Measured properties

composition	activation energy of diffusion (experimental) [kcal/mol]
Mo (for W, 1973 to 2373 K)	112.9